formula, source, superconducting temperature [K]
ErRh4B4 (primitive tetragonal), measured, 8.67
Mo0.15Tc0.85, measured, 14
"Tl2Ba2Ca2Cu3O10 (film, Tl-2223, zero resistance, c-axis oriented film on random YSZ)", measured, 109
Ba24Ge100, measured, 0.24